Values from experiment

| composition | superconducting temperature [K], measured |
|---|---|
| Y0.999Gd0.001Ba2Cu3O6.77 (powder, slowly cooled from 650 C) | 61 |
| Bi2.2Sr2Ca0.8Cu2O8 | 84 |
| La (β) | 5.9 |
| SmBa2Cu3O7 (film, oxygen 7-δ, near optimal doping, on LaAlO3) | 87 |